Experimental results

As measured, BeO is found to have a bulk modulus of 240 GPa.

Si was studied experimentally, and its bulk modulus equals 98 GPa.